Consider CeTi2O6, which has a band gap of 2.7 eV. YMn2O5 has a 1.21 eV band gap. It takes 3.2 eV to lift an electron across the band gap of CuCrO2. BiOCl is known to have a band gap of around 3.22 eV.